Reported measurements

## (Fe4Si4O12)0.18(Fe3Al2Si3O12)0.82 (powder, garnet, isothermal, K0' fixed at 2, 298 K)
Measured results
bulk modulus: 169.9 GPa